Values from experiment

When XeF4 (monoclinic) is measured, the unit cell is a = 5.05 Å. When PbBi2S4 (galenobismutite) is measured, the unit cell is c = 4.1 Å. Researchers measured Fe0.75Al0.2Si0.05 (Fm-3m, D03) and found that its unit cell is a = 5.758 Å. When Nd1.855Ce0.145CuO3.95 (ceramic, annealed 40 h in argon, weak impurity peaks) is measured, the unit cell is a = 3.949 Å, c = 12.091 Å. When Cu4Hg3 (cubic) is measured, the unit cell is a = 9.419 Å. When Eu3TaO6 (Fm-3m, powder, (NH4)3FeF6 type) is measured, the unit cell is a = 8.309 Å. Researchers measured Na2MoO4(H2O)2 (Pcab setting) and found that its unit cell is a = 13.823 Å, b = 10.562 Å, c = 8.514 Å. Researchers measured Tl0.3MoO3 (blue bronze) and found that its unit cell is c = 10.067 Å. When Ni2MnGa0.88Cu0.12 (I4/mmm, polycrystal, D0_22 tetragonal martensite, 298 K) is measured, the unit cell is a = 3.892 Å, c = 6.511 Å. When Ni49.9Mn28.5Ga21.6 (Fm-3m, polycrystal, L21 austenite, 298 K) is measured, the unit cell is a = 5.83 Å. Researchers measured Cu2ZnSnS4 (powder, stoichiometric, quenched from 750 C) and found that its unit cell is a = 5.428 Å, c = 10.864 Å. Researchers measured LaSF (P4/nmm, powder, PbFCl type) and found that its unit cell is a = 4.024 Å. When BN (cubic (fcc)) is measured, the unit cell is a = 3.615 Å. Researchers measured CdEr4S7 (monoclinic, Y5S7 type) and found that its unit cell is a = 12.68 Å, b = 3.79 Å, c = 11.4 Å. When GaCeTe3 (hexagonal) is measured, the unit cell is a = 10.54 Å, c = 6.46 Å. Researchers measured N (hexagonal) and found that its unit cell is a = 4.04 Å, c = 6.63 Å. Researchers measured Na4SnSe4 (tetragonal) and found that its unit cell is a = 8.167 Å, c = 7.266 Å. When CuPb(SO4)(OH)2 (linarite) is measured, the unit cell is b = 5.65 Å. Researchers measured LiSrN (P42/mmc) and found that its unit cell is a = 3.924 Å, c = 7.085 Å. When SrAl2O4 (powder, monoclinic) is measured, the unit cell is a = 8.444 Å, b = 8.818 Å, c = 5.157 Å. Researchers measured AlP (F-43m, zincblende, 298 K) and found that its unit cell is a = 5.47 Å. Researchers measured PbAgSbS3 (freieslebenite) and found that its unit cell is a = 7.53 Å, c = 5.88 Å. Researchers measured PbBi2S4 (galenobismutite) and found that its unit cell is b = 14.49 Å, c = 4.08 Å. When Ti (Im-3m, bcc, high-temperature phase, above 882 C) is measured, the unit cell is a = 3.31 Å.